Experimental results

Researchers measured Pb5Fe2(VO4)2O4 (heyite) and found that its density is 6.3 g/cm³.